Reported measurements

Measurements on Na2NiCrF7 (weberite type) yield a Curie-Weiss temperature of -35 K. Measurements on CsNiBr3 (P63/mmc) yield a Curie-Weiss temperature of -101 K. By experiment, one obtains for TbRh2Si2 (Curie-Weiss fit 150-300 K, along a) a Curie-Weiss temperature of -70 K. By experiment, one obtains for GdMn6Al6 (I4/mmm, ThMn12 type) a Curie-Weiss temperature of -9 K. By experiment, one obtains for MnCl2 (Curie-Weiss fit, 2 to 20 K) a Curie-Weiss temperature of -3 K. Measurements on NpIr2 (Fd-3m, MgCu2 type) yield a Curie-Weiss temperature of -120 K. Measurements on Dy (α, polycrystalline or average) yield a Curie-Weiss temperature of 153 K. By experiment, one obtains for CrCl3 (P3112) a Curie-Weiss temperature of 29 K. By experiment, one obtains for TbAl1.6Ni0.4 a Curie-Weiss temperature of 53 K. Measurements on Sc2FeRu5B2 (fit 500-700 K) yield a Curie-Weiss temperature of -995 K. By experiment, one obtains for SmNi2B2C (fit with temperature-independent term) a Curie-Weiss temperature of -23 K. By experiment, one obtains for Bi0.5Sr0.4Pb0.1Fe0.5Cr0.25Nb0.25O3 (ceramic, double perovskite, depends on preparation) a Curie-Weiss temperature of 462 K. By experiment, one obtains for Pr (α, fit 78-480 K) a Curie-Weiss temperature of -21 K. By experiment, one obtains for ZnMn2O4 (spinel) a Curie-Weiss temperature of -450 K. Measurements on DyMnGa (Fd-3m, MgCu2 type) yield a Curie-Weiss temperature of 18 K. By experiment, one obtains for ErAl1.76Ni0.24 a Curie-Weiss temperature of 9 K. Measurements on GdBa2Cu3O7.08 (orthorhombic, as grown in O2) yield a Curie-Weiss temperature of -2 K. Measurements on CePtSi2 yield a Curie-Weiss temperature of -17 K. By experiment, one obtains for Sm0.55Sr0.45MnO3 (fit above about 2Tc) a Curie-Weiss temperature of 250 K. By experiment, one obtains for BiCr0.6Ga0.4O3 (R3c, fit 150-400 K) a Curie-Weiss temperature of -148.6 K. By experiment, one obtains for Er (along a) a Curie-Weiss temperature of 32.5 K. By experiment, one obtains for K2WCl6 a Curie-Weiss temperature of -180 K. Measurements on VCl3 yield a Curie-Weiss temperature of -30.1 K. By experiment, one obtains for Mn0.47Ga0.53 (723 to 1008 K) a Curie-Weiss temperature of -335 K. By experiment, one obtains for Gd (P63/mmc, hcp, paramagnetic Curie point) a Curie-Weiss temperature of 302 K. Measurements on CsNiI3 (Curie-Weiss fit above 190 K) yield a Curie-Weiss temperature of -250 K. Measurements on La0.5Ca0.5MnO3 yield a Curie-Weiss temperature of 254 K. By experiment, one obtains for Dy2(SO4)3(H2O)8 (powder, Curie-Weiss fit 83.9-290.5 K) a Curie-Weiss temperature of -4.9 K. By experiment, one obtains for NdMg (Pm-3m, cubic) a Curie-Weiss temperature of -11 K. Measurements on TbNi2B2C (along a) yield a Curie-Weiss temperature of 16 K. By experiment, one obtains for CrSBr (along b) a Curie-Weiss temperature of 164 K. Measurements on PuBe13 (Fm-3c, NaZn13 type) yield a Curie-Weiss temperature of 11 K.